Values from experiment

- As (rhombohedral): cohesive energy (measured) 288.89 kJ/mol
- Cu: cohesive energy (measured) 338 kJ/mol
- Cs (sublimation enthalpy to atoms at 298 K, 298 K): cohesive energy (measured) 78.2 kJ/mol
- Na (Im-3m, bcc, sublimation enthalpy): cohesive energy (measured) 109 kJ/mol
- Li (standard atomization enthalpy at 298 K, not 0 K, 298 K): cohesive energy (measured) 159.3 kJ/mol
- NaI (sum over several changes of state): cohesive energy (measured) 507 kJ/mol
- Ga: cohesive energy (measured) 269 kJ/mol
- Mo (standard sublimation enthalpy, 298 K): cohesive energy (measured) 659 kJ/mol
- In: cohesive energy (measured) 241 kJ/mol
- Fe (standard enthalpy of atomisation from the element's standard state, not 0 K energy): cohesive energy (measured) 417 kJ/mol
- Sb (enthalpy of atomisation at 298.15 K, 298.15 K): cohesive energy (measured) 262.3 kJ/mol
- Cu (Fm-3m, fcc, standard enthalpy of atomization, 298 K): cohesive energy (measured) 338 kJ/mol
- Al (standard sublimation enthalpy, 298 K): cohesive energy (measured) 330.9 kJ/mol
- Pb (standard atomization enthalpy): cohesive energy (measured) 196 kJ/mol
- Sr (standard enthalpy of atomization): cohesive energy (measured) 163.6 kJ/mol
- C (standard atomisation enthalpy at 298 K, 298.15 K): cohesive energy (measured) 718.38 kJ/mol
- Os (P63/mmc, A3 (hcp), enthalpy of sublimation at 298 K, 298 K): cohesive energy (measured) 788.3 kJ/mol
- Yb (enthalpy of atomisation at 298 K, not 0 K, 298 K): cohesive energy (measured) 155.6 kJ/mol
- Fe (enthalpy of atomisation): cohesive energy (measured) 416.3 kJ/mol
- C (diamond, atomization enthalpy at 298 K, 298 K): cohesive energy (measured) 714.8 kJ/mol
- Al (enthalpy of atomization at 25 C, 298 K): cohesive energy (measured) 326 kJ/mol
- Sc (enthalpy of atomisation): cohesive energy (measured) 377.8 kJ/mol
- Hg (solid, sublimation enthalpy at 0 K to monatomic gas, 0 K): cohesive energy (measured) 64.44 kJ/mol
- Ac (heat of atomisation): cohesive energy (measured) 406 kJ/mol